Measured properties

compound, source, refractive index
"ZnS (at 490 nm, hexagonal, along c)", experimental, 2.4
"NaF (mean index, rounded)", experimental, 1.3
"MgO (at 2200 nm, periclase)", experimental, 1.7
"As2Se3 (amorphous, film, at 632.8 nm, 250 nm film, deposited with 50 Hz vibration)", experimental, 3.2